Values from experiment

formula, source, isomer shift [mm/s]
"FeTiO3 (R-3, ilmenite, against metallic iron at room temperature; ilmenite in lunar rock, for Fe, 295 K)", measured, 1.06
"SrFeO2.86 (relative to copper, Fe4+, for Fe, 298 K)", measured, -0.204
"Sn0.56NbS2 (relative to BaSnO3, for Sn, 300 K)", measured, 3.62
"FeF3 (amorphous, film, relative to metallic iron at 300 K, for Fe, 4.2 K)", measured, 0.58
"Mo (relative to alpha-Fe; dilute 57Fe source atoms in this host, sign converted to absorber convention, for Fe, 298 K)", measured, 0.06
"FeTiH0.9 (β1, relative to metallic Fe, for Fe)", measured, 0
"Sn (β, against SnO2 source at 77 K, for Sn, 77 K)", measured, 2.55
"GdCl3 (155Gd, against 155Eu in Pd, for Gd, 4.2 K)", measured, 0.59
"Bi0.7La0.3FeO3 (powder, relative to sodium nitroprusside, for Fe, 298 K)", measured, 0.591
"La0.7Sr0.3Mn0.98Fe0.02O3 (R-3c, polycrystal, rhombohedral R-3c, relative to bcc Fe at room temperature, doublet component, monoclinic phase also present, for Fe, 298 K)", measured, 0.37
"Rb2SnF6 (relative to β-Sn, for Sn)", measured, -3.01
"Fe7S8 (monoclinic pyrrhotite, relative to metallic Fe, 26.7 T sextet, for Fe, 80 K)", measured, 0.79
"FeH (ε' (dhcp), against 57Co:Rh source at 4.2 K, hexagonal (h) site, for Fe, 4.2 K)", measured, 0.364
"K2TeO4 (against 125I/Cu, for Te, 80 K)", measured, -0.87
"KFeS2 (relative to Fe metal, for Fe, 77 K)", measured, 0.27
"Na3AuO3 (relative to Au/Pt source at 4.2 K, for Au, 4.2 K)", measured, 2.45